Measured properties

- Mg (hexagonal, adiabatic, 298 K): elastic constant C44 (measured) 16 GPa